ZrSiO4 (zircon, approximate, 298 K) | lab-measured | density 4.68 g/cm³
ErBr3 (R-3, FeCl3 type) | lab-measured | density 4.93 g/cm³
MnY2S4 (MnY2S4 type) | lab-measured | density 3.94 g/cm³
Eu2Si2O7 (powder, type B (triclinic), 293 K) | lab-measured | density 5.54 g/cm³
Fe0.532Ni0.468 | lab-measured | density 8.25 g/cm³
Sb2O3 (orthorhombic) | lab-measured | density 5.7 g/cm³
CaSO4(H2O)0.5 (bassanite, synthetic hemihydrate) | lab-measured | density 2.74 g/cm³
MnS2 (Pa-3, hauerite (pyrite type)) | lab-measured | density 3.5 g/cm³
Lu2SiO5 (Ce-doped) | lab-measured | density 7.35 g/cm³
CoNb4P (P4/mcc, Nb4CoSi type, X-ray density) | lab-measured | density 8.2 g/cm³
Al7C3N3 (P63mc, X-ray density) | lab-measured | density 3.102 g/cm³
SrNi0.5Re0.5O3 (perovskite, from unit-cell volume) | lab-measured | density 7.022 g/cm³
Pb(BO2)2 | lab-measured | density 5.598 g/cm³
C (graphite, theoretical density from lattice) | lab-measured | density 2.266 g/cm³
Co(NH3)6Cl3 | lab-measured | density 1.7 g/cm³
Ni3Si2 (Cmc21, orthorhombic) | lab-measured | density 6.75 g/cm³
Si3N4 (P31c, α) | lab-measured | density 3.169 g/cm³
CaAl2(PO4)2(OH)2(H2O) (gatumbaite, measured specific gravity) | lab-measured | density 2.92 g/cm³
Al2O3 (R-3c, corundum, approximate value) | lab-measured | density 4 g/cm³
Zn | lab-measured | density 7.136 g/cm³
Cu2Se (Fm-3m, β, CaF2 type) | lab-measured | density 6.75 g/cm³
Mn (complex cubic) | lab-measured | density 7.4 g/cm³
NiSO4(H2O)7 (P212121, morenosite) | lab-measured | density 1.953 g/cm³
TiO (14% vacancies on both cation and anion sites) | lab-measured | density 4.96 g/cm³
CuBiS2 (emplectite, specific gravity, 298 K) | lab-measured | density 6.38 g/cm³
In(OH)3 (dzhalindite, given as specific gravity) | lab-measured | density 4.37 g/cm³
LiNbO3 (R3c, ilmenite) | lab-measured | density 4.628 g/cm³
As2O3 (claudetite, 298 K) | lab-measured | density 4.15 g/cm³
CeO2 (cubic, given as specific gravity) | lab-measured | density 7.13 g/cm³
Hg(NO3)2(H2O)0.5 (given as specific gravity) | lab-measured | density 4.39 g/cm³
SnS2 | lab-measured | density 4.51 g/cm³
Al6C3N2 (R-3m, X-ray density) | lab-measured | density 3.076 g/cm³